The accepted value for the band gap of zirconium pyrovanadate (ZrV2O7) is around 2.05 eV. Lanthanum gallium oxide has a 4.4 eV band gap.